Values from experiment

As measured, AlN (P63mc, ceramic, wurtzite, highest grade, 423 K) is found to have a thermal conductivity of 195 W/(m K).
SiC (1273 K) was studied experimentally, and its thermal conductivity equals 35.7 W/(m K).
CaO (nonporous, 373 K) was studied experimentally, and its thermal conductivity equals 15.25 W/(m K).
As measured, Si (polycrystal) is found to have a thermal conductivity of 24 W/(m K).